Values from experiment

- C (graphite, atomisation enthalpy at 300 K, 300 K): cohesive energy (experimental) 170 kcal/mol